Experimental results

## AlO(OH) (α)
Measured results
unit cell: a = 4.4 Å, b = 9.4 Å

## Pu2O2S (P-3m1, Ce2O2S type)
Measured results
unit cell: a = 3.93 Å, c = 6.77 Å

## (NH4)2FeF5 (β, 298 K)
Measured results
unit cell: a = 6.338 Å, b = 7.617 Å, c = 11.03 Å

## BaTiO3 (tetragonal perovskite, 298 K)
Measured results
unit cell: a = 3.995 Å, c = 4.034 Å

## Bi2Sr2CuO6
Measured results
unit cell: a = 3.79 Å, c = 24.62 Å

## Al9N7O3 (27R)
Measured results
unit cell: a = 3.06 Å

## Tl2(Ba0.85Sr0.15)2Ca2Cu3O10 (I4/mmm, powder, Tl-2223, nominal formula, refined Tl content 1.78, 298 K)
Measured results
unit cell: a = 3.849 Å, c = 35.535 Å

## Al2.35Si0.64O4.82 (powder, mullite, phase within coal bottom ash)
Measured results
unit cell: a = 7.563 Å, b = 7.706 Å, c = 2.89 Å

## Ti3Pt (Pm-3n, A15)
Measured results
unit cell: a = 5.031 Å

## AgSnSe2 (cubic)
Measured results
unit cell: a = 5.628 Å

## Ni3In (P63/mmc, Ni3Sn type)
Measured results
unit cell: a = 5.32 Å

## CeNi12B6 (298 K)
Measured results
unit cell: a = 9.59 Å